Values from experiment

W ((100) face, bcc, mean of 10 values) by measurement -> work function 4.61 eV